Values from experiment

[measured] Mg (P63/mmc, hcp, for Al, 573 to 673 K): activation energy of diffusion = 1.6 eV
[measured] Th (for H, 573 to 1173 K): activation energy of diffusion = 0.42 eV
[measured] Si (intrinsic doping, inert ambient, for As, 1113 to 1523 K): activation energy of diffusion = 4 eV
[measured] Cu2O (polycrystal, oxygen pressure 1.3e-3 atm, for Cu, 1073 to 1323 K): activation energy of diffusion = 1.6 eV
[measured] Si (for Si): activation energy of diffusion = 4.8 eV
[measured] Ti (Im-3m, β, for Ti, 1173 to 1853 K): activation energy of diffusion = 1.6 eV
[measured] Fe (δ, for C): activation energy of diffusion = 0.84 eV
[measured] Si (electronically intrinsic conditions, total As diffusion, for As): activation energy of diffusion = 4.2 eV
[measured] Si (neutral-defect contribution to intrinsic diffusivity, for Al): activation energy of diffusion = 3.4 eV
[measured] Mg (P63/mmc, hcp, for Mg, along c, 741 to 908 K): activation energy of diffusion = 1.4 eV
[measured] GaAs (for Cu, 700 to 1250 K): activation energy of diffusion = 0.52 eV
[measured] Ta (solid solution, for N, 2073 K): activation energy of diffusion = 1.6 eV